Measured properties

As measured, ZrOS (P213, for Zr-S) is found to have a bond length of 2.6 Å.

As measured, Ca(H2PO2)2 (C2/c, shorter of two P-H distances, for P-H) is found to have a bond length of 1.4 Å.

As measured, AlAs (F-43m, zincblende, for Al-As) is found to have a bond length of 2.4 Å.

As measured, Mg2.11Al0.31Fe0.53Ti0.05Sb0.01BO5 (Pbam, ludwigite, for B-O) is found to have a bond length of 1.4 Å.

La2NiO4 (apical O along c, for La-O, along c) was studied experimentally, and its bond length equals 2.4 Å.

KCu(CN)2 (P21/c, for Cu-C) was studied experimentally, and its bond length equals 1.9 Å.

As measured, Ca3(VO4)2 (average over E1 tetrahedron, for V-O) is found to have a bond length of 1.7 Å.

FeS (α (low-temperature), hP24, closest Fe-Fe approach, for Fe-Fe, along c) was studied experimentally, and its bond length equals 2.9 Å.

GeAs2 (Pbam, orthorhombic, for As-As) was studied experimentally, and its bond length equals 2.5 Å.

VOMoO4 (P4/n, short vanadyl V=O bond, for V-O) was studied experimentally, and its bond length equals 1.7 Å.

As measured, KF (face-centered cubic alkali halide, for K-F) is found to have a bond length of 2.7 Å.

As measured, NaSb (P21/c, LiAs type, monoclinic, shorter of two chain distances, for Sb-Sb) is found to have a bond length of 2.8 Å.